Values from experiment

| compound | bond length [Å], lab-measured |
|---|---|
| LaAs (Fm-3m, NaCl type, for La-As) | 3.1 |
| RhAs3 (Im-3, skutterudite, for Rh-As) | 2.4 |